Laboratory data

- NaCrSi2O6 (ureyite, average metal-oxygen distance, for Cr-O): bond length (measured) 1.998 Å
- P4S5 (P21/m, β, shortest, uncorrected for libration, for P-S): bond length (measured) 2.105 Å
- CaCl2(H2O)6 (P321, for Ca-O): bond length (measured) 2.453 Å
- CoF2 (rutile type, the four equal bonds of the octahedron, for Co-F): bond length (measured) 2.057 Å
- CaTiSiO5 (P21/c, titanite, mean of 7 bonds, for Ca-O): bond length (measured) 2.458 Å
- Ni(NO2)2(NH3)4 (longer of two N-O bonds, for N-O): bond length (measured) 1.255 Å
- Fe2B (I4/mcm, Al2Cu type, shortest Fe-Fe distance, 8h-8h, for Fe-Fe): bond length (measured) 2.45 Å
- CaTiSiO5 (titanite, 2 shortest of 6 bonds, for Ti-O): bond length (measured) 1.87 Å
- SiO2 (P6222, β-quartz, for Si-O): bond length (measured) 1.62 Å
- Y2O3 (Mn2O3 type, for Y-O): bond length (measured) 2.27 Å
- NiZr (amorphous, for Ni-Ni): bond length (measured) 2.63 Å
- Ti (β, bcc, for Ti-Ti): bond length (measured) 2.86 Å
- CsCl (for Cs-Cl): bond length (measured) 3.54 Å
- Na2Pd(CN)4(H2O)3 (ion 2, C4 site, uncorrected for thermal motion, for Pd-C): bond length (measured) 1.981 Å
- NH4Cl (Fm-3m, NaCl type, ammonium ion centre to Cl, 6-coordinate, for NH4-Cl): bond length (measured) 3.27 Å
- NaAlSi3O8 (P-1, low albite, mean, tetrahedral Al, for Al-O, 300 K): bond length (measured) 1.74 Å
- SrZrO3 (CaTiO3 type, 12-coordinate Sr, for Sr-O): bond length (measured) 2.89 Å
- CaF2 (CaF2 type, for Ca-F): bond length (measured) 2.365 Å
- FeO (Fm-3m, NaCl type (B1), for Fe-O): bond length (measured) 2.154 Å
- Pr (P63/mmc, α, double hcp (ABAC), for Pr-Pr, 298 K): bond length (measured) 3.633 Å
- CoSbS (Pmn21, marcasite type (costibite), for Sb-S, 298 K): bond length (measured) 2.521 Å
- Fe3Ge (cubic, for Fe-Ge): bond length (measured) 2.59 Å
- As2O5 (mean, tetrahedral AsO4 site, for As-O): bond length (measured) 1.68 Å
- NaCrSi2O6 (C2/c, ureyite, mean of six shorter distances, synthetic, almost pure, for Na-O): bond length (measured) 2.397 Å